Values from experiment

formula	work function (experimental) [eV]
Ca (polycrystal, averaged literature data)	2.8
LaB6 (polycrystal, commonly quoted value, used for thermionic emission)	2.9
Dy2O3 (apparent, from Richardson plot)	2.3
LaB6 ((310) face)	2.5